K2ReCl6 (for Re, 80 K) was studied experimentally, and its effective paramagnetic moment equals 2.57 μB.

As measured, NiCl2 (Curie-Weiss fit above 540 K, for Ni) is found to have an effective paramagnetic moment of 3.47 μB.

As measured, TmPt2Al3 (Cmmm, YPt2Al3 type, for Tm) is found to have an effective paramagnetic moment of 7.69 μB.

NdCr2Si2C (P4/mmm, polycrystal, CeMg2Si2 type, modified Curie-Weiss fit, for Nd) was studied experimentally, and its effective paramagnetic moment equals 3.4 μB.

Mn3Al2Ge3O12 (Ia-3d, for Mn) was studied experimentally, and its effective paramagnetic moment equals 5.89 μB.

UTl3 (Pm-3m, AuCu3 type, Curie-Weiss fit above 200 K, approximate, for U) was studied experimentally, and its effective paramagnetic moment equals 3.6 μB.

As measured, K3CoF6 (high spin, for Co) is found to have an effective paramagnetic moment of 5.5 μB.

Mn5Ga6 (for Mn, 273 to 763 K) was studied experimentally, and its effective paramagnetic moment equals 3.79 μB.

As measured, RbFeF4 (room-temperature effective moment, not from Curie-Weiss fit, for Fe, 298 K) is found to have an effective paramagnetic moment of 3.96 μB.

As measured, ReOF4 (for Re, 294.6 K) is found to have an effective paramagnetic moment of 1.33 μB.

As measured, CrCl2(H2O)4 (for Cr, 95 K) is found to have an effective paramagnetic moment of 4.98 μB.

As measured, Mn2SiO4 (Pnma, orthorhombic, for Mn) is found to have an effective paramagnetic moment of 5.87 μB.

As measured, Ce (P63/mmc, β, double close-packed hexagonal, Curie-Weiss fit 50 to 320 K, for Ce) is found to have an effective paramagnetic moment of 2.61 μB.

As measured, MnS2 (Pa-3, pyrite, C2, for Mn) is found to have an effective paramagnetic moment of 6.16 μB.

Sc2FeRu3Rh2B2 (fit 100-400 K, for Fe) was studied experimentally, and its effective paramagnetic moment equals 4 μB.

K2RuCl6 (for Ru, 90 K) was studied experimentally, and its effective paramagnetic moment equals 1.63 μB.

As measured, CeS (for Ce) is found to have an effective paramagnetic moment of 2.24 μB.

MgV2O4 (for V) was studied experimentally, and its effective paramagnetic moment equals 3.43 μB.

As measured, Co2ZrAl (Fm-3m, L2_1, for Co) is found to have an effective paramagnetic moment of 1.33 μB.

Cs3Mo2Br9 (reduced by Mo-Mo bonding, value at 298 K, for Mo, 298 K) was studied experimentally, and its effective paramagnetic moment equals 0.8 μB.

As measured, GdFeSi (P4/nmm, PbFCl type, for Gd) is found to have an effective paramagnetic moment of 8.09 μB.

As measured, (NH4)2Fe(SO4)2(H2O)6 (for Fe, 300 K) is found to have an effective paramagnetic moment of 5.47 μB.

CoGa0.25Al1.75O4 (Fd-3m, spinel, quenched from 1073 K, for Co) was studied experimentally, and its effective paramagnetic moment equals 4.64 μB.

As measured, YbPd2Si2 (for Yb) is found to have an effective paramagnetic moment of 4.28 μB.